composition	density (measured) [g/cm³]
Pb3Sb(SO4)(AsO4)(OH)6(H2O)3 (mallestigite, hexagonal, calculated from X-ray cell)	4.9
ZrSiO4 (I41/amd, zircon, natural mineral)	4.7
Ca2SiO4 (β, printed as relative density)	3.3
CuAl6(PO4)4(OH)8(H2O)5 (turquoise)	2.8
Al7(BO3)(SiO4)3O3 (dumortierite, printed as specific gravity)	3.4
Ho (P63/mmc, hcp, 298 K)	8.8
LuN (cubic)	12
SiO2 (P63/mmc, α-tridymite (high-temperature form))	2.2
LiZn(H2O)2(BP2O8)(H2O) (hexagonal, calculated from X-ray cell)	2.7
Eu (given as specific gravity)	5.2
Mg2Sn (Fm-3m, antifluorite)	3.6
Na14Nb12O37(H2O)32 (Pnnm)	2.8
Cu3AsS4 (enargite, specific gravity of mineral)	4.5
PbSO4 (anglesite, specific gravity)	6.4
In2Te3	5.8
BPO4 (quartz type)	3.1
RbO2	3
Sr (fcc, 293 K)	2.6
CaHAsO4(H2O)2 (pharmacolite, artificial crystals, 288 K)	2.8
AlN (ceramic, theoretical full density)	3.3
Cu4.7Ag3.3GeS6 (putzite, cubic, X-ray density)	5.8
NH4Cl (solid, cubic, 300 K)	1.5
Ba2Cr4GeSe10 (triclinic, calculated from X-ray cell)	5.5
MgAl2O4 (spinel)	3.6
PdGeS3 (monoclinic, X-ray density)	4.3
Fe3Al2(SiO4)3 (almandite garnet)	4.3
PbS (Fm-3m, galena, natural galena, 295.55 K)	7.6
Ca(MnO4)2(H2O)5 (specific gravity)	2.4
As (α (grey))	5.7
KCl (X-ray density from lattice constant)	2
SiO2 (P42/mnm, stishovite, quenched, zero pressure)	4.3
K2LiAlH6	1.6